[experimental] KI (Fm-3m, rocksalt, low-temperature limit): elastic constant C44 = 3.7 GPa